Mg2Si | measured | melting point 1120 °C
Sb (hexagonal) | measured | melting point 630 °C
Ca2Fe2O5 (congruent) | measured | melting point 1435 °C
Y3Al5O12 (Ia-3d, garnet, Yb-doped) | measured | melting point 1970 °C
BiF5 (tetragonal) | measured | melting point 151.4 °C
Al | measured | melting point 657 °C
Co2Hf | measured | melting point 1571 °C
K3TaO4 | measured | melting point 1330 °C
ZnSe (P63mc, wurtzite, congruent) | measured | melting point 1522 °C
ZrBr4 (sublimes at 357 C at ambient pressure) | measured | melting point 450 °C
Cs2S5(H2O) (P-1, triclinic) | measured | melting point 85 °C
SmGa2Se4 (incongruent, peritectic) | measured | melting point 927 °C
Ni3B (congruent) | measured | melting point 1175 °C
Zr3Al (L1_2 phase lost above 975 C) | measured | melting point 1400 °C
Nb2O5 | measured | melting point 1512 °C
NiO (Fm-3m, NaCl type) | measured | melting point 1955 °C
Mg (P63/mmc, hcp) | measured | melting point 651 °C
HfBe13 | measured | melting point 1595 °C
GeSb4Te4 (trigonal, incongruent, approximate) | measured | melting point 540 °C
Na2Pb5 | measured | melting point 320 °C
PbAs2Se3S (incongruent) | measured | melting point 417 °C
Na2CO3(H2O)10 (incongruent) | measured | melting point 34.2 °C
CdSiO3 | measured | melting point 1252 °C
Cu0.978Ni0.022 | measured | melting point 1090 °C
NiBr2 | measured | melting point 963 °C
Rb2Se (Fm-3m, antifluorite) | measured | melting point 733 °C
K2Mg5Si12O30 (hexagonal) | measured | melting point 1174 °C
FeBr3(H2O)6 | measured | melting point 21 °C
AgBr (cubic) | measured | melting point 419 °C
NbO2 (rutile) | measured | melting point 1915 °C
PbBi2S4 (orthorhombic, incongruent) | measured | melting point 725 °C
RuB1.1 (hexagonal) | measured | melting point 1500 °C